In the laboratory, GdB6 (ceramic, total, hot-pressed, 298 K) shows a thermal conductivity of 20.5 W/(m K).
According to lab measurements, Na (83 K) has a thermal conductivity of 155 W/(m K).